Measured properties

compound, source, optical gap [eV]
Mg0.19Zn0.81O, measured, 3.76